Reported measurements

- DyFeSi3 (for Dy): effective paramagnetic moment (experimental) 9.72 μB
- TbO2 (apparent moment at room temperature, for Tb, 300 K): effective paramagnetic moment (experimental) 7.9 μB